Reported measurements

- YbI2: melting point (experimental) 780 °C